## AgBr (collinear interstitialcy, for Ag)
Experimental results
interstitial migration energy: 0.04 eV

## Al (average of experimental values, for Al)
Experimental results
interstitial migration energy: 0.1 eV

## SrF2 (Fm-3m, fluorite, for F)
Experimental results
interstitial migration energy: 0.95 eV

## Ni (average of experimental values, for Ni)
Experimental results
interstitial migration energy: 0.1 eV

## Ag (fcc, self-interstitial, for Ag)
Experimental results
interstitial migration energy: 0.088 eV

## CaF2 (for F)
Experimental results
interstitial migration energy: 1 eV

## W (Im-3m, bcc, for W)
Experimental results
interstitial migration energy: 0.054 eV

## Ag (Fm-3m, fcc, self-interstitial, stage I after low-temperature irradiation, for Ag)
Experimental results
interstitial migration energy: 0.088 eV

## AgCl (for Ag)
Experimental results
interstitial migration energy: 0.055 eV

## Si (neutral self-interstitial, boron-implanted, for Si, 540 to 600 K)
Experimental results
interstitial migration energy: 1.5 eV

## Al (self-interstitial, for Al)
Experimental results
interstitial migration energy: 0.11 eV

## BaF2 (Fm-3m, fluorite, anion interstitial, well below Tc, for F)
Experimental results
interstitial migration energy: 0.7 eV

## AgCl (for Ag)
Experimental results
interstitial migration energy: 0.15 eV

## CdS (singly ionized Cd interstitial, for Cd, 723 to 923 K)
Experimental results
interstitial migration energy: 0.6 eV